Experimental results

Dy3Fe27.4Cr1.6 (Fe site type 5, for Fe, 4.2 K) was studied experimentally, and its hyperfine field equals 21 T.

As measured, Cu0.5Co0.5Fe1.97Sm0.03O4 (Fd-3m, powder, spinel, A site, for Fe, 298 K) is found to have a hyperfine field of 49 T.

Fe0.89S (pyrrhotite, octahedral Fe2+, 36% component, for Fe, 285 K) was studied experimentally, and its hyperfine field equals 26 T.

As measured, Lu2Fe14B (transferred field at B site, at maximum NMR intensity, domain-wall signal, for B) is found to have a hyperfine field of 3.2 T.

Ce3Fe25Cr4 (Fe site type 2, for Fe, 4.2 K) was studied experimentally, and its hyperfine field equals 22 T.

As measured, Fe2O3 (powder, maghemite, single averaged sextet, natural maghemite in soil clay fraction, for Fe, 298 K) is found to have a hyperfine field of 49 T.

As measured, FeOOH (akaganeite (β), second of three sextets, for Fe, 77 K) is found to have a hyperfine field of 46 T.

As measured, Fe2O3 (R-3c, hematite, weakly ferromagnetic phase, for Fe, 77 K) is found to have a hyperfine field of 54 T.

As measured, HgCr2Se4 (A site, 199mHg probe, for Hg, 77 K) is found to have a hyperfine field of 32 T.

Nd2Fe11.96Si2.04B (4c site, for Fe, 85 K) was studied experimentally, and its hyperfine field equals 18 T.

BaCr2Fe10O19 (P63/mmc, magnetoplumbite, 4f2 site, for Fe, 298 K) was studied experimentally, and its hyperfine field equals 51 T.

Fe2O3 (powder, hematite, in airborne particles, for Fe, 298 K) was studied experimentally, and its hyperfine field equals 52 T.